[measured] TlBa2CaCu2O7 (1212, annealed in argon at 450-500 C, oxygen nonstoichiometric): superconducting temperature = 65 K
[measured] Tl0.5Pb0.5Sr2Ca0.8Y0.2Cu2O7 (approximate onset, oxygen content 7-delta): superconducting temperature = 110 K
[measured] EuFe1.8Co0.2As2 (resistive onset, approximate): superconducting temperature = 10 K
[measured] V3Ga (Pm-3n, A15): superconducting temperature = 14.2 K